Values from experiment

composition & method & unit cell \\
\hline
Dy2SiO4Se (orthorhombic) & experiment & a = 6.036 Å, b = 6.964 Å, c = 10.812 Å \\